## FeO(OH) (akaganeite, one of three components, for Fe, 4.2 K)
Measured results
hyperfine field: 47.3 T

## EuSe (ferrimagnetic NNS spin structure, for Eu)
Measured results
hyperfine field: 29.35 T